Reported measurements

[lab-measured] Lu (298.15 K): standard entropy = 12.19 cal/(mol K)